Measurements on Mo0.55W0.45 (polycrystal, for Mo, 2173 to 2673 K) yield an activation energy of diffusion of 103 kcal/mol.
Measurements on AgAl11O17 (β-alumina, for Ag) yield an activation energy of diffusion of 4 kcal/mol.
Measurements on Au0.51Cd0.49 (for Au, 713 to 823 K) yield an activation energy of diffusion of 30 kcal/mol.
By experiment, one obtains for Ti (polycrystal, β, second of two Arrhenius terms, for Ni, 1198 to 1873 K) an activation energy of diffusion of 52 kcal/mol.
Measurements on Ag (for Sb) yield an activation energy of diffusion of 38 kcal/mol.
Measurements on Ti (polycrystal, β, lower-energy term of two, for Ti, 1173 to 1813 K) yield an activation energy of diffusion of 31 kcal/mol.
Measurements on Ni0.873Ti0.127 (for Fe, 1223 to 1523 K) yield an activation energy of diffusion of 71 kcal/mol.
Measurements on Mg2SiO4 (for Si, 1573 to 1973 K) yield an activation energy of diffusion of 90 kcal/mol.
Measurements on Ni0.8321Mo0.1679 (for Co, 1323 to 1523 K) yield an activation energy of diffusion of 65 kcal/mol.
Measurements on NaAl11O17 (P63/mmc, β-alumina, for Na, in the basal plane, 298 to 673 K) yield an activation energy of diffusion of 3.8 kcal/mol.
By experiment, one obtains for H2O (ice, approximate value, for O) an activation energy of diffusion of 16 kcal/mol.
By experiment, one obtains for Ti (polycrystal, β, higher-energy term of two, for Sn, 1223 to 1873 K) an activation energy of diffusion of 69 kcal/mol.